Experiments find that BaTiO3 (ceramic, conventionally sintered 1400 C, grain size 26 um, 5.78 g/cm3) has a static permittivity of 2330.
Experiment gives KCl (face-centered cubic, at 1 MHz) a static permittivity of 4.7.
Experiment gives S a static permittivity of 3.4.
Experiments find that PbTiO3 (amorphous, film, approximate, DC magnetron sputtered, 298 K) has a static permittivity of 120.
Experiments find that PbTiO3 (tetragonal perovskite, along c) has a static permittivity of 121.
Experiment gives Ba0.85Ca0.15Ti0.9Zr0.1O3 (ceramic, R-O-T phase boundary, 298 K) a static permittivity of 3000.
Experiments find that Si (at 10 GHz, high-resistivity) has a static permittivity of 12.
Experiment gives CdTe (F-43m, zincblende, 300 K) a static permittivity of 10.
Experiment gives ZnSe (clamped, high frequency) a static permittivity of 9.1.
Experiments find that Be3Al2Si6O18 (beryl, in the basal plane, 298 K) has a static permittivity of 7.
Experiment gives Ca0.65La0.28Ce0.07Ti0.65Al0.35O3 (ceramic, microwave frequency, sintered at 1325 C) a static permittivity of 43.
Experiment gives GaPO4 (constant stress, along a) a static permittivity of 6.1.